Laboratory data

[measured] FeCO3 (R-3c, at 589 nm, siderite, least principal value): refractive index = 1.633
[measured] (NH4)2B10O16(H2O)5 (at 589 nm, ammonioborite, greatest principal value): refractive index = 1.54